## GdCo2Ge2 (I4/mmm)
Lab-measured results
Néel temperature: 40 K

## HoCo2B2 (I4/mmm, ThCr2Si2 type)
Lab-measured results
Néel temperature: 8.5 K

## ErBi
Lab-measured results
Néel temperature: 3.9 K

## Pr0.7Ca0.3MnO3 (approximate, below charge ordering)
Lab-measured results
Néel temperature: 150 K

## SrHo2O4 (Pnma, CaFe2O4 type)
Lab-measured results
Néel temperature: 0.62 K

## MnTe2
Lab-measured results
Néel temperature: 87 K

## Eu2Pb (Pnma, PbCl2 type, upper of two susceptibility peaks, other at 32 K)
Lab-measured results
Néel temperature: 42 K

## Fe2O3 (α (haematite))
Lab-measured results
Néel temperature: 965 K